In the laboratory, K4Ge2Se6 (triclinic, directly measured density) shows a density of 3.48 g/cm³.

According to lab measurements, Al2O3 (ceramic, approximate) has a density of 4 g/cm³.

In the laboratory, Ca2SiO4 (powder, α'_L) shows a density of 3.14 g/cm³.

According to lab measurements, CoAsS (cobaltite, mineral, rounded specific gravity) has a density of 6 g/cm³.

According to lab measurements, PuO (cubic, theoretical (fully dense)) has a density of 13.9 g/cm³.

In the laboratory, C (graphite, HOPG) shows a density of 2.3 g/cm³.

According to lab measurements, PbCl2 (Pnma, cotunnite, specific gravity) has a density of 5.8 g/cm³.

According to lab measurements, Sr0.73Ba0.27Nb2O6 has a density of 5.2 g/cm³.